As measured, LiRbCl2 is found to have a melting point of 324 °C.
As measured, Na2S2O3(H2O)5 (incongruent (peritectic)) is found to have a melting point of 48 °C.
As measured, Nb (Im-3m, bcc) is found to have a melting point of 2477 °C.
Cu3SbS3 (high skinnerite) was studied experimentally, and its melting point equals 607.5 °C.
Al2O3 (ceramic, α, transparent, 99.9% pure) was studied experimentally, and its melting point equals 2040 °C.
As measured, Cr5Al8 (incongruent) is found to have a melting point of 1350 °C.
Cr was studied experimentally, and its melting point equals 1885 °C.
COCl2 was studied experimentally, and its melting point equals -126 °C.